| formula | refractive index, lab-measured |
|---|---|
| K2Cd(CN)4 (at 535 nm) | 1.425 |